{"formula": "GaAs (acceptor, substitutional, for Cr, 320 K)", "source": "measured", "defect level above the valence band [eV]": 0.75}
{"formula": "Si (for Column III atom-vacancy pair)", "source": "measured", "defect level above the valence band [eV]": 0.48}
{"formula": "SiC (P63mc, film, 6H, deep boron-related level, for boron-related D-center)", "source": "measured", "defect level above the valence band [eV]": 0.58}
{"formula": "Si (donor, for W)", "source": "measured", "defect level above the valence band [eV]": 0.35}